Measured properties

Experiment gives AlAs (average over several interfaces, amorphous or crystalline Ge, with Ge, AlAs's edge is higher) a size of the conduction band offset of 0.67 eV.
Experiments find that ZnSe (with GaAs) has a size of the conduction band offset of 0.11 eV.
Experiment gives Zn0.85Mg0.15O (film, band edges aligned via CdS valence band, with ZnO, Zn0.85Mg0.15O's edge is higher) a size of the conduction band offset of 0.3 eV.
Experiments find that Al2O3 (film, sputtered Al2O3, type II, with (Al0.14Ga0.86)2O3, Al2O3's edge is higher) has a size of the conduction band offset of 2.8 eV.
Experiment gives Ga0.7Al0.3As (with GaAs, Ga0.7Al0.3As's edge is higher, 300 K) a size of the conduction band offset of 0.26 eV.
Experiment gives Gd2O3 (film, with Si, Gd2O3's edge is higher) a size of the conduction band offset of 3.1 eV.
Experiments find that (HfO2)0.408(Al2O3)0.592 (film on (-201) Ga2O3, with Ga2O3, (HfO2)0.408(Al2O3)0.592's edge is higher) has a size of the conduction band offset of 1.4 eV.
Experiments find that InAs (with In0.53Ga0.47As, In0.53Ga0.47As's edge is higher) has a size of the conduction band offset of 0.25 eV.
Experiments find that Sc2O3 (film, plasma-enhanced MBE film, with GaN, Sc2O3's edge is higher) has a size of the conduction band offset of 2.1 eV.
Experiment gives SiC (4H, with AlN, AlN's edge is higher) a size of the conduction band offset of 1.7 eV.
Experiment gives Ta2O5 (film, with SiO2) a size of the conduction band offset of 3.1 eV.
Experiments find that GaP ((110) face, amorphous Ge on GaP(110), with Ge) has a size of the conduction band offset of 0.77 eV.
Experiment gives GaP ((110) face, amorphous or crystalline Si on GaP(110), with Si, GaP's edge is higher) a size of the conduction band offset of 0.33 eV.
Experiment gives HfO2 (film, ultrathin film on Si, with Si, HfO2's edge is higher) a size of the conduction band offset of 1.7 eV.
Experiment gives Al2O3 (ALD Al2O3, with GaN, Al2O3's edge is higher) a size of the conduction band offset of 2 eV.
Experiment gives Si3N4 (amorphous, film, with Si, Si3N4's edge is higher) a size of the conduction band offset of 1.9 eV.